Experimental results

Task: give the experimental result for Ti (Im-3m, β (bcc), low-temperature range of non-Arrhenius data, for Co, 1173 to 1523 K).
Answer: activation energy of diffusion 30.6 kcal/mol

Q: What activation energy of diffusion has been measured for Fe (polycrystal, γ, for Fe, 1223 to 1473 K)?
A: 67.7 kcal/mol.

Task: give the experimental result for Ag0.956In0.044 (for Ag, 773 to 1173 K).
Answer: activation energy of diffusion 42.67 kcal/mol

Q: What activation energy of diffusion has been measured for ThO2 (for O)?
A: 49.9 kcal/mol.

Task: give the experimental result for PbSe (Fm-3m, rock-salt, for Se, 923 to 1123 K).
Answer: activation energy of diffusion 27.7 kcal/mol

Task: give the experimental result for Fe (Im-3m, α, for Ni, 1083 to 1173 K).
Answer: activation energy of diffusion 56 kcal/mol

Task: give the experimental result for Co0.51Al0.49 (for Co).
Answer: activation energy of diffusion 102 kcal/mol

Task: give the experimental result for Ag (interdiffusion, 0-8.5 at.% Mn, for Mn, 849 to 1206 K).
Answer: activation energy of diffusion 42.9 kcal/mol